Experimental results

HgBr2 (given as specific gravity) | lab-measured | density 5.92 g/cm³
Fe2O3 (R-3c, hematite (α), theoretical (X-ray) density) | lab-measured | density 5.26 g/cm³
Yb (α, 298 K) | lab-measured | density 6.959 g/cm³
LiF (Cr-doped) | lab-measured | density 2.64 g/cm³
Ni0.951Mo0.049 (293 K) | lab-measured | density 9.06 g/cm³
Cu2FeSnS4 (tetragonal (stannite), calculated from lattice parameters) | lab-measured | density 4.44 g/cm³
Ca2Fe2Si5O14(OH) (babingtonite, approximate, natural mineral) | lab-measured | density 3.36 g/cm³
CaMoO4 (tetragonal, 298 K) | lab-measured | density 4.255 g/cm³